Measured properties

Researchers measured As2Se3 (amorphous, range extends above glass softening temperature, for Ag, 353 to 483 K) and found that its activation energy of diffusion is 0.89 eV. Researchers measured Li4Zn(SO4)3 (non-cubic, high-temperature phase, for Li) and found that its activation energy of diffusion is 0.19 eV. When KCl (in vacuum, for OH, 670 to 788 K) is measured, the activation energy of diffusion is 2 eV. When InSb (for Co) is measured, the activation energy of diffusion is 0.39 eV. When GaP (below 950 C, for Mn) is measured, the activation energy of diffusion is 4.7 eV. When Pb (for Pb) is measured, the activation energy of diffusion is 1.055 eV. Researchers measured Fe (Im-3m, bcc, for N) and found that its activation energy of diffusion is 0.76755 eV. When Fe (γ, dilute solution, for S, 1473 to 1623 K) is measured, the activation energy of diffusion is 2.31 eV. When Pd (fcc, dilute limit, lower of two temperature ranges, for H) is measured, the activation energy of diffusion is 0.13 eV. Researchers measured NaF (powder, lower-temperature range, for Na, 523 to 673 K) and found that its activation energy of diffusion is 0.52 eV. When Si (unstrained, for Ge) is measured, the activation energy of diffusion is 4.97 eV. When Si (same for neutral and positive defect terms, for B) is measured, the activation energy of diffusion is 3.46 eV.